Measured properties

formula & method & electron mobility [cm²/(V s)] \\
\hline
ZnO (film, 3.1e+17 carriers per cm³, n-type, grown at 25 mTorr oxygen on sapphire, Hall, 80 K) & experiment & 3.4 \\
CdSe (lightly doped, 300 K) & experiment & 600 \\
SnO2 (film, 4e+20 carriers per cm³, F-doped, spray-deposited on SiO2 underlayer, Hall) & experiment & 35 \\
Bi12SiO20 (trap-limited, photoexcited, dc field 8.0 kV/cm, drift, 296 K) & experiment & 0.011 \\